Reported measurements

- Pb (thin rod): Young's modulus (experimental) 16 GPa
- Ni (from elastic compliances, along [110]): Young's modulus (experimental) 220 GPa
- Au (fcc, along [111], 298 K): Young's modulus (experimental) 116.52 GPa
- W (fully recrystallized bulk, 300 K): Young's modulus (experimental) 409.5 GPa
- Fe (probably elevated): Young's modulus (experimental) 138 GPa
- Zr (polycrystal, quasistatic, commercial heat-exchanger material, 425 K): Young's modulus (experimental) 92 GPa
- Cu3AsS4 (298 K): Young's modulus (experimental) 132 GPa
- Cu (film, 500 nm electroplated, aged 7 days in air, annealed 250 C): Young's modulus (experimental) 140.49 GPa